{"formula": "GaP (F-43m, zincblende, 75.7 K)", "source": "lab-measured", "static permittivity": 11}
{"formula": "Pb0.92La0.08(Zr0.8Ti0.2)0.98O3 (ceramic, fired at 1320 C, after 4 kV/mm DC treatment, 298 K)", "source": "lab-measured", "static permittivity": 2590}
{"formula": "LiNbO3 (film, annealed sputtered film on Si with thin SiO2 interlayer, 293 K)", "source": "lab-measured", "static permittivity": 25}
{"formula": "AlN (along c)", "source": "lab-measured", "static permittivity": 8.5}
{"formula": "Al2O3 (ceramic, 99.9% Al2O3 ceramic, at 1 kHz)", "source": "lab-measured", "static permittivity": 9.9}
{"formula": "Ba0.8Bi0.2Y0.2Ti0.8O3 (ceramic)", "source": "lab-measured", "static permittivity": 1200}
{"formula": "BeO (ceramic, at 25 GHz, 99.5% BeO ceramic, 298 K)", "source": "lab-measured", "static permittivity": 6.3}
{"formula": "K0.47Na0.53NbO3 (free (constant stress), poled along pseudocubic [001], along c)", "source": "lab-measured", "static permittivity": 540}
{"formula": "Pb0.91La0.09(Zr0.65Ti0.35)0.9775O3 (ceramic, at 1 kHz, 300 K)", "source": "lab-measured", "static permittivity": 5100}
{"formula": "NdGaO3", "source": "lab-measured", "static permittivity": 24}
{"formula": "Ca2HoNbO6 (ceramic, microwave frequency)", "source": "lab-measured", "static permittivity": 23}
{"formula": "LiNbO3 (constant stress (free), along c)", "source": "lab-measured", "static permittivity": 30}
{"formula": "BeO (ceramic, hot-pressed, 95% dense)", "source": "lab-measured", "static permittivity": 5.8}
{"formula": "BeO (commercial packaging insulator)", "source": "lab-measured", "static permittivity": 6.7}
{"formula": "Si3N4 (298 K)", "source": "lab-measured", "static permittivity": 7}
{"formula": "Al2O3 (sapphire, at 35 GHz, in the basal plane, 296 K)", "source": "lab-measured", "static permittivity": 9.4}